## Mg3BeAl8O16 (taaffeite, natural gemstone 1)
Experimental results
density: 3.613 g/cm³